Reported measurements

compound	density (measured) [g/cm³]
Tm3Fe5O12 (Ia-3d, garnet)	6.9
Hf	13
KAlSi3O8 (monoclinic potassium feldspar)	2.6
MnO2 (P42/mnm, pyrolusite, from specific gravity of mineral)	5.1